Experimental results

compound & method & bond length [Å] \\
\hline
Ca0.997Mg0.273Fe0.676Mn0.054(CO3)2 (R-3, ankerite, for Ca-O) & experiment & 2.3716 \\
Ir (fcc, for Ir-Ir, 298 K) & experiment & 2.7 \\
TiO2 (P42/mnm, rutile, mean over the octahedron, for Ti-O) & experiment & 1.959 \\
BaMnF5(H2O) (mean terminal Mn-F; bridging bonds longer, for Mn-F) & experiment & 1.854 \\
Gd2O3 (Ia-3, Tl2O3 type, for Gd-O) & experiment & 2.3 \\
Al2TiO5 (pseudobrookite, shortest of several Ti-O distances, for Ti-O) & experiment & 1.9 \\
KNd(SO4)2 (P-1, triclinic, mean of eight Nd-O distances, for Nd-O) & experiment & 2.45 \\
HfFe6Ge6 (P6/mmm, HfFe6Ge6 type, shortest Fe-Fe distance, 6i-6l, for Fe-Fe) & experiment & 2.51 \\
PuSi2 (P6/mmm, β, AlB2 type, Si-deficient, composition near Pu2Si3, for Pu-Si) & experiment & 3.03 \\
Mg3Al2Si3O12 (Ia-3d, pyrope garnet, for Al-O, 298 K) & experiment & 1.887 \\
Zn4Se(BO2)6 (powder, boralite (sodalite type), for Zn-O) & experiment & 2.008 \\
MnSe2 (Pa-3, pyrite, for Mn-Se, 298 K) & experiment & 2.71 \\
NaAlSi3O8 (high albite (feldspar), mean of 4 bonds, T1o site, for (Al0.25Si0.75)-O) & experiment & 1.646 \\
MoF5 (average terminal Mo-F in tetramer, for Mo-F) & experiment & 1.78 \\
Lu5Pd4Ge8 (P21/m, shortest, Pd2-Ge4, for Pd-Ge) & experiment & 2.512 \\
AlSi2O5(OH) (P-1, pyrophyllite-1Tc, mean, for Al-O) & experiment & 1.912 \\